According to lab measurements, GeH0.18 (amorphous, film, extrapolated gap, hydrogenated, sputtered at 410 K, optical absorption) has an optical gap of 1.07 eV.

In the laboratory, Fe2O3 (R-3c, hematite) shows an optical gap of 2.34 eV.

According to lab measurements, SnS2 (film, hexagonal) has an optical gap of 2.4 eV.

According to lab measurements, Zn0.795Mg0.205O (film, Al-doped, degenerate n-type, co-sputtered, Tauc plot, 298 K) has an optical gap of 3.9 eV.

In the laboratory, Si (cubic, indirect) shows an optical gap of 1.11 eV.

In the laboratory, AlN (film, cubic, approximate value; polycrystalline film by pulsed laser deposition at 800 C, cubic phase inferred, spectroscopic ellipsometry) shows an optical gap of 5.0 eV.

According to lab measurements, ZnTe (F-43m, zinc blende) has an optical gap of 2.2 eV.

In the laboratory, Si (approximate one-photon absorption edge, 298 K) shows an optical gap of 1.1 eV.

In the laboratory, ZnO (P63mc, film, wurtzite, direct, doped 0.2 at.% Er, sputtered at 150 C, optical absorption) shows an optical gap of 3.33 eV.

In the laboratory, ZnIn2S4 shows an optical gap of 2.87 eV.

In the laboratory, CdS0.83Te0.17 (film, direct, co-sputtered, optical absorption) shows an optical gap of 2.2 eV.

According to lab measurements, Cu2Te has an optical gap of 1.08 eV.